Values from experiment

Ga2O3 (C2/m, β, undoped, 85 K) by measurement -> electron mobility 886 cm²/(V s)